Researchers measured PtS and found that its formation enthalpy is -82 kJ/mol. Researchers measured FeAl2O4 and found that its formation enthalpy is -1980 kJ/mol. When CrCl2 (standard enthalpy) is measured, the formation enthalpy is -395 kJ/mol. Researchers measured BaS (298 K) and found that its formation enthalpy is -429 kJ/mol. When CdSe (α, 298.15 K) is measured, the formation enthalpy is -136 kJ/mol. Researchers measured S2NAsF6 (298 K) and found that its formation enthalpy is -1410 kJ/mol. When BeI2(NH3)13 (298.15 K) is measured, the formation enthalpy is -1580 kJ/mol. When V3Si (298 K) is measured, the formation enthalpy is -179 kJ/mol. When K2PdF6 (298 K) is measured, the formation enthalpy is -2040 kJ/mol. Researchers measured PtO2 and found that its formation enthalpy is -133 kJ/mol. Researchers measured V2C (298 K) and found that its formation enthalpy is -148 kJ/mol. Researchers measured Ca2Pb (orthorhombic, 298 K) and found that its formation enthalpy is -209 kJ/mol. When CdI2 (hexagonal, 298 K) is measured, the formation enthalpy is -203 kJ/mol. When Ag8Tl2Te5 (298 K) is measured, the formation enthalpy is -234 kJ/mol. Researchers measured FeSe0.961 and found that its formation enthalpy is -67 kJ/mol. Researchers measured Ta2O5 (298 K) and found that its formation enthalpy is -2090 kJ/mol. When MgTiO3 (298 K) is measured, the formation enthalpy is -1570 kJ/mol. When VO2 (α, 298 K) is measured, the formation enthalpy is -714 kJ/mol. When ErBr3 is measured, the formation enthalpy is -836 kJ/mol. Researchers measured K2PtCl4 (298 K) and found that its formation enthalpy is -1070 kJ/mol. When ZrO2 (298 K) is measured, the formation enthalpy is -1090 kJ/mol. Researchers measured CaTiO3 (perovskite, orthorhombic, 298 K) and found that its formation enthalpy is -1660 kJ/mol. Researchers measured CaAl2SiO6 (298 K) and found that its formation enthalpy is -3290 kJ/mol. Researchers measured UO3 (ε, 298 K) and found that its formation enthalpy is -1210 kJ/mol. When MgO (periclase, 298 K) is measured, the formation enthalpy is -601 kJ/mol. Researchers measured SiC (298 K) and found that its formation enthalpy is -65 kJ/mol. When Cd3As2 is measured, the formation enthalpy is -38 kJ/mol. When Al4B2O9 (orthorhombic, 298 K) is measured, the formation enthalpy is -4690 kJ/mol. Researchers measured Na2O2 (hexagonal, 298 K) and found that its formation enthalpy is -513 kJ/mol. Researchers measured KI3 (298 K) and found that its formation enthalpy is -321 kJ/mol. When FeS2 (pyrite, 298 K) is measured, the formation enthalpy is -172 kJ/mol. Researchers measured GaAs (ZnS type, 298 K) and found that its formation enthalpy is -94 kJ/mol.